Laboratory data

[experimental] LiF (Fm-3m, rock-salt, 293 K): elastic constant C11 = 111 GPa
[experimental] Pb0.47Sn0.53Te (Fm-3m, NaCl structure, 298 K): elastic constant C11 = 117 GPa
[experimental] ZnO (bulk): elastic constant C11 = 209 GPa
[experimental] SiO2 (α-quartz): elastic constant C11 = 87 GPa
[experimental] Cd (P63/mmc, hcp, 298 K): elastic constant C11 = 114 GPa
[experimental] HgTe (cubic, 290 K): elastic constant C11 = 55 GPa
[experimental] Tl (P63/mmc, α-Tl, hcp): elastic constant C11 = 42 GPa
[experimental] SiO2 (α-quartz, 573 K): elastic constant C11 = 86 GPa
[experimental] Au (298 K): elastic constant C11 = 192 GPa
[experimental] Mg2SiO4 (forsterite): elastic constant C11 = 327 GPa
[experimental] Al2O3 (sapphire): elastic constant C11 = 494 GPa
[experimental] RbCl (150 K): elastic constant C11 = 41 GPa
[experimental] Cr: elastic constant C11 = 346 GPa
[experimental] InSb (F-43m, zincblende): elastic constant C11 = 67 GPa
[experimental] LiTaO3 (constant field, 298 K): elastic constant C11 = 230 GPa
[experimental] Te: elastic constant C11 = 34 GPa
[experimental] Si: elastic constant C11 = 165 GPa
[experimental] Ag (Fm-3m, fcc, 298 K): elastic constant C11 = 120 GPa
[experimental] Pb(Zn0.3183Nb0.6367)Ti0.045O3 (constant field): elastic constant C11 = 110 GPa
[experimental] LiNbO3 (293 K): elastic constant C11 = 202 GPa
[experimental] Mg1.84Fe0.16SiO4 (olivine, 298 K): elastic constant C11 = 324 GPa
[experimental] C (Fd-3m, diamond, isotopically enriched, 99.2% 13C): elastic constant C11 = 1080 GPa
[experimental] Mo (Im-3m, bcc, 298 K): elastic constant C11 = 460 GPa
[experimental] KI (Fm-3m, NaCl structure, adiabatic, 298 K): elastic constant C11 = 27 GPa
[experimental] Cs2SO4 (orthorhombic, 293 K): elastic constant C11 = 45 GPa
[experimental] KAl3Si3O10(OH)2 (muscovite, natural crystal, monoclinic treated as hexagonal, 298 K): elastic constant C11 = 178 GPa
[experimental] CaF2 (fluorite, 293 K): elastic constant C11 = 164 GPa
[experimental] Na2SO4 (thenardite, 298 K): elastic constant C11 = 80 GPa
[experimental] LiF (cubic, 298 K): elastic constant C11 = 111 GPa
[experimental] Zr0.75Nb0.25 (Im-3m, bcc, 300 K): elastic constant C11 = 120 GPa
[experimental] NaBr (Fm-3m, rock-salt, 293 K): elastic constant C11 = 39 GPa
[experimental] Y3Al5O12: elastic constant C11 = 333 GPa